Reported measurements

Q: What linear thermal expansion coefficient has been measured for Se (α-monoclinic, along c)?
A: 63.3 10⁻⁶/K.

Q: What linear thermal expansion coefficient has been measured for Pb (273 to 373 K)?
A: 29 10⁻⁶/K.

Task: give the experimental result for W (Im-3m, bcc, 298 to 773 K).
Answer: linear thermal expansion coefficient 4.52 10⁻⁶/K

Task: give the experimental result for ZrO2 (ceramic, engineering ceramic).
Answer: linear thermal expansion coefficient 9.5 10⁻⁶/K

Task: give the experimental result for Si3N4 (ceramic, β, hot-pressed).
Answer: linear thermal expansion coefficient 3.28 10⁻⁶/K

Q: What linear thermal expansion coefficient has been measured for Be2SiO4 (R-3, phenakite, in the basal plane, 298 to 963 K)?
A: 5.2 10⁻⁶/K.

Task: give the experimental result for Na2RbC60 (Pa-3, powder, primitive cubic, 200 to 270 K).
Answer: linear thermal expansion coefficient 18.7 10⁻⁶/K

Task: give the experimental result for Hf (P63/mmc, hcp, cold worked, 293 to 922 K).
Answer: linear thermal expansion coefficient 5.741 10⁻⁶/K

Q: What linear thermal expansion coefficient has been measured for Al2O3 (ceramic, α, grain size 80 nm)?
A: 9.3 10⁻⁶/K.

Task: give the experimental result for Sn (I41/amd, polycrystal, β (b.c.t.), polycrystalline average from single-crystal data, 293 K).
Answer: linear thermal expansion coefficient 22 10⁻⁶/K

Task: give the experimental result for KY(WO4)2 (along b, 300 K).
Answer: linear thermal expansion coefficient 3 10⁻⁶/K

Task: give the experimental result for AgInTe2.
Answer: linear thermal expansion coefficient 4.3 10⁻⁶/K

Q: What linear thermal expansion coefficient has been measured for Mg (500 K)?
A: 29 10⁻⁶/K.

Q: What linear thermal expansion coefficient has been measured for GaSb (300 K)?
A: 6.5 10⁻⁶/K.

Q: What linear thermal expansion coefficient has been measured for BN (pyrolytic, deposited at 1600 C, normal to deposition surface, along c, 273 to 1348 K)?
A: 24 10⁻⁶/K.

Q: What linear thermal expansion coefficient has been measured for GdIn3 (293 K)?
A: 16.8 10⁻⁶/K.

Q: What linear thermal expansion coefficient has been measured for SiO2 (α-quartz, along c, 298 K)?
A: 7.4 10⁻⁶/K.

Task: give the experimental result for Ru (in the basal plane, 623 K).
Answer: linear thermal expansion coefficient 6.8 10⁻⁶/K

Q: What linear thermal expansion coefficient has been measured for BaSmCo1.8Fe0.2O6 (double perovskite, oxygen-deficient (O6-delta), high-temperature range, may include chemical expansion, 743 to 1373 K)?
A: 20.4 10⁻⁶/K.

Task: give the experimental result for Rb3C60 (powder).
Answer: linear thermal expansion coefficient 31 10⁻⁶/K

Q: What linear thermal expansion coefficient has been measured for Tl (273 to 563 K)?
A: 34 10⁻⁶/K.

Q: What linear thermal expansion coefficient has been measured for SrTiO3 (cubic)?
A: 10.3 10⁻⁶/K.

Task: give the experimental result for HfB2 (hexagonal).
Answer: linear thermal expansion coefficient 7.47 10⁻⁶/K

Q: What linear thermal expansion coefficient has been measured for Pt (fcc, 293 K)?
A: 9 10⁻⁶/K.